Values from experiment

Task: give the experimental result for Zr (β, high-energy term of two-exponential fit, for Ce, 1153 to 1873 K).
Answer: diffusion prefactor D0 42 cm²/s

Q: What diffusion prefactor D0 has been measured for Ge (for Ge)?
A: 8 cm²/s.

Q: What diffusion prefactor D0 has been measured for InSb (for Te, 573 to 773 K)?
A: 1.7e-07 cm²/s.

Q: What diffusion prefactor D0 has been measured for Ni (for Cr)?
A: 1.1 cm²/s.

Q: What diffusion prefactor D0 has been measured for Ca (for Ni, 823 to 1073 K)?
A: 1e-06 cm²/s.

Task: give the experimental result for Nb (dilute limit, above 250 K, for H).
Answer: diffusion prefactor D0 0.0005 cm²/s

Task: give the experimental result for Mo (for O).
Answer: diffusion prefactor D0 0.03 cm²/s

Task: give the experimental result for Fe (Im-3m, α (bcc), dilute, alpha and delta ranges, 850-875 and 1410-1458 C, for P, 1123 to 1731 K).
Answer: diffusion prefactor D0 2.9 cm²/s

Task: give the experimental result for CsCl (for Cs, 760 to 880 K).
Answer: diffusion prefactor D0 0.1 cm²/s

Task: give the experimental result for Nb2C (for C, 1973 to 2473 K).
Answer: diffusion prefactor D0 0.0023 cm²/s

Task: give the experimental result for Ni (polycrystal, for Fe, 1213 to 1373 K).
Answer: diffusion prefactor D0 0.8 cm²/s

Task: give the experimental result for U (γ, chemical diffusion, for La, 1123 to 1363 K).
Answer: diffusion prefactor D0 117 cm²/s